Task: give the experimental result for LiAlH4 (298 K).
Answer: density 917 kg/m³

Task: give the experimental result for Al2O3 (ceramic, 99% alumina substrate).
Answer: density 3970 kg/m³